Experimental results

formula & method & elastic constant C12 [GPa] \\
\hline
SiO2 (β-quartz, 850 K) & experiment & 16 \\
KBr (Fm-3m, rocksalt) & experiment & 5.6 \\
Y (P63/mmc, α, hcp, adiabatic, 300 K) & experiment & 31 \\
Be (P63/mmc, α (Mg type, hcp)) & experiment & 24 \\